Reported measurements

Cu3N (cubic, calculated density) by measurement -> density 6.1 g/cm³
SN (polythiazyl (SN)x) by measurement -> density 2.3 g/cm³
PSBr3(H2O) (291 K) by measurement -> density 2.8 g/cm³
Ta2O5 (β, orthorhombic) by measurement -> density 8.2 g/cm³
(NH4)3Rh(NO2)6 by measurement -> density 2.2 g/cm³
SiO2 (quartz, specific gravity) by measurement -> density 2.6 g/cm³
Cu2O (Pn-3m, cuprite, from cell volume) by measurement -> density 6.1 g/cm³
CrN (Fm-3m, rock-salt (B1), theoretical density from lattice constant) by measurement -> density 6.1 g/cm³
CoSbS (Pbca, paracostibite, X-ray density from cell) by measurement -> density 7.1 g/cm³
Sb2O5 by measurement -> density 6.7 g/cm³
Ni3Si2 (Cmc21, orthorhombic) by measurement -> density 6.8 g/cm³
Y (P63/mmc, hcp, 298 K) by measurement -> density 4.5 g/cm³
Ge0.3Na0.7Sb0.7Te1.7 (cubic, calculated from lattice parameters; quenched, metastable) by measurement -> density 5.4 g/cm³
RbMnCl3 (P63/mmc, hexagonal, hexagonal BaTiO3 type) by measurement -> density 3.1 g/cm³
SnS (herzenbergite, 298 K) by measurement -> density 5.2 g/cm³
UO4(H2O)4 (studtite, synthetic, measured specific gravity) by measurement -> density 3.6 g/cm³
Pb4Mo4VSbS15 (merelaniite, calculated from X-ray cell) by measurement -> density 4.9 g/cm³
LiNbO3 (R3c, congruent composition) by measurement -> density 4.6 g/cm³
Tl (Im-3m, β, bcc (A2), solid at the melting point, 576.65 K) by measurement -> density 12 g/cm³
Cd3P2 (tetragonal, distorted anti-Tl2O3 type) by measurement -> density 5.6 g/cm³
Cu2O (Pn-3m, cuprite, specific gravity of mineral) by measurement -> density 6.1 g/cm³
MoTe2 (powder, hexagonal, theoretical density from lattice constants) by measurement -> density 7.8 g/cm³
ZnSb (Pbca, orthorhombic) by measurement -> density 6.4 g/cm³
RhGe (calculated from X-ray cell) by measurement -> density 9.7 g/cm³
La3Al (cubic) by measurement -> density 5.6 g/cm³
Cs2Re2Br8 (Pbca, X-ray density) by measurement -> density 5.1 g/cm³
ZrSiO4 (zircon, natural yellow gem, typical value, from specific gravity) by measurement -> density 4.7 g/cm³
HfGeTe4 (orthorhombic, 113 K) by measurement -> density 7.3 g/cm³
NiFe2O4 (spinel) by measurement -> density 5.4 g/cm³
Pr3Cl(SiS4)2 (X-ray density) by measurement -> density 4 g/cm³
Ag (specific gravity relative to water) by measurement -> density 11 g/cm³
Zn (hcp) by measurement -> density 7.2 g/cm³